## Pb3(AsO4)2 (slight decomposition from 1000 C)
Measured results
melting point: 1042 °C

## GaP (congruent, under about 35 bar pressure)
Measured results
melting point: 1467 °C

## B (rhombohedral)
Measured results
melting point: 2077 °C

## FeI2
Measured results
melting point: 593 °C

## Pt0.44Rh0.56 (40 wt% Rh)
Measured results
melting point: 1950 °C

## VO(OTeF5)3 (approximate)
Measured results
melting point: 27 °C

## Ag (half-hard temper)
Measured results
melting point: 960 °C

## Cu2FeSnTe4 (orthorhombic, congruent)
Measured results
melting point: 662.4 °C

## OsO4 (monoclinic)
Measured results
melting point: 39.5 °C

## Ti8S10 (incongruent (peritectic))
Measured results
melting point: 1850 °C

## Ta2Si (I4/mcm, CuAl2 type)
Measured results
melting point: 2460 °C

## FeSO4(H2O)7 (copperas, monoclinic)
Measured results
melting point: 64 °C

## CdTe (congruent melting point)
Measured results
melting point: 1092 °C

## Cr2O3 (R-3c, corundum type, approximate)
Measured results
melting point: 2300 °C

## Li3CrCl6
Measured results
melting point: 574 °C

## SnTe (congruent maximum, at 50.4 at.% Te)
Measured results
melting point: 805.9 °C

## Ta2O5
Measured results
melting point: 1890 °C

## Mo3Ge (incongruent)
Measured results
melting point: 1750 °C

## Al2O3 (fiber, >99 wt% Al2O3)
Measured results
melting point: 2045 °C

## GaSb (congruent)
Measured results
melting point: 706 °C

## MgFe2O4 (Fd-3m, spinel)
Measured results
melting point: 1760 °C

## WF6 (cubic)
Measured results
melting point: 2.3 °C

## K2Se3
Measured results
melting point: 380 °C

## B4C
Measured results
melting point: 2550 °C